Reported measurements

Measurements on Al (polycrystal) yield a Young's modulus of 69.89 GPa.
Measurements on Co85P15 (amorphous, electrodeposited, magnetically unsaturated, 298 K) yield a Young's modulus of 120 GPa.
By experiment, one obtains for Zn (polycrystal, textured rolled sheet, 0.28 mm thick, along rolling direction) a Young's modulus of 90.03 GPa.
By experiment, one obtains for Al2O3 (ceramic, commercial grade, about 90% dense, 294 K) a Young's modulus of 277 GPa.
Measurements on Re (P63/mmc, hcp, approximate, 298 K) yield a Young's modulus of 461 GPa.
Measurements on CaF2 (polycrystal, Irtran 3, hot-pressed, 298 K) yield a Young's modulus of 98.5 GPa.
By experiment, one obtains for ZrO2 (ceramic, 1773 K) a Young's modulus of 88.3 GPa.
Measurements on AlN (whisker, along whisker axis, 298 K) yield a Young's modulus of 345 GPa.
By experiment, one obtains for Au (annealed at 1173 K, 293 K) a Young's modulus of 77.47 GPa.
Measurements on ZnSe (CVD, Raytheon Raytran) yield a Young's modulus of 70 GPa.
Measurements on MgAl2O4 (Fd-3m, ceramic, spinel, spark plasma sintered at 1300 C, 99.93% dense, grain size about 250 nm) yield a Young's modulus of 228 GPa.
Measurements on Gd2O3 (polycrystal, monoclinic, zero porosity, read from graph, 293 K) yield a Young's modulus of 150 GPa.